| Compound | Bandgap (eV) |
|---|---|
| Ca3N2 | 1.55 |
| ZnCaOS | 3.7 |
| Ca3Al2Ge3O12 | 6.0 |
| Ca3Co4Sn13 | 0 |